Reported measurements

formula, source, magnetic order
NdCrO3, measured, antiferromagnetic
"VOF (P42/mnm, rutile)", measured, antiferromagnetic
"ZrZn2 (Fd-3m, cubic Laves, MgCu2 type, weak itinerant ferromagnet)", measured, ferromagnetic
MnSe2 (monolayer), measured, ferromagnetic
"Sn0.95Co0.05O2 (P42/mnm, film, rutile, oxygen-deficient, pulsed laser deposited on R-plane sapphire)", measured, ferromagnetic
Nd2Co14BH3.4 (P42/mnm), measured, ferromagnetic
CeB6, measured, antiferromagnetic
Bi3Fe5O12, measured, ferrimagnetic
NdNi2B2C, measured, antiferromagnetic
"Nd0.5Sr0.5MnO3 (charge-ordered, ferromagnetic metal at higher temperature)", measured, antiferromagnetic
Tl2Mn2O7 (α-pyrochlore), measured, ferromagnetic
Ru2CrGe (Heusler), measured, antiferromagnetic